Laboratory data

## Fe2O3 (α, dilute Sn4+ dopant, above Morin temperature, for Sn, 293 K)
Experimental results
hyperfine field: 123 kOe